[measured] KAl3Si3O10(OH)2 (muscovite, average P-wave velocity of mineral): longitudinal speed of sound = 5800 m/s
[measured] H2O (ice): longitudinal speed of sound = 3870 m/s
[measured] O2 (polycrystal, β, 24.5 K): longitudinal speed of sound = 1630 m/s